{"formula": "Fe", "source": "lab-measured", "bulk modulus [GPa]": 175}
{"formula": "Mg2SiO4 (Fd-3m, ringwoodite, adiabatic, 298 K)", "source": "lab-measured", "bulk modulus [GPa]": 185}
{"formula": "ThP", "source": "lab-measured", "bulk modulus [GPa]": 137}
{"formula": "MgSiO3 (ilmenite, adiabatic, Voigt-Reuss-Hill average, 298 K)", "source": "lab-measured", "bulk modulus [GPa]": 212}
{"formula": "GaSb", "source": "lab-measured", "bulk modulus [GPa]": 56.4}
{"formula": "Ca3Al2(SiO4)3 (Ia-3d, grossular garnet, isothermal, 1300 K)", "source": "lab-measured", "bulk modulus [GPa]": 146.2}
{"formula": "Fe3O4 (Fd-3m, powder, spinel, isothermal, 2nd-order Birch-Murnaghan fit, K'=4 fixed, 298 K)", "source": "lab-measured", "bulk modulus [GPa]": 187}
{"formula": "Be", "source": "lab-measured", "bulk modulus [GPa]": 116}
{"formula": "KAlSi3O8 (hollandite-I (liebermannite), equation-of-state fit, K' = 4, 298 K)", "source": "lab-measured", "bulk modulus [GPa]": 201.4}
{"formula": "Tb (298 K)", "source": "lab-measured", "bulk modulus [GPa]": 38.4}
{"formula": "MgO (Fm-3m, periclase)", "source": "lab-measured", "bulk modulus [GPa]": 163.93}
{"formula": "NaCl (Fm-3m, rock salt, adiabatic, 295 K)", "source": "lab-measured", "bulk modulus [GPa]": 24.71}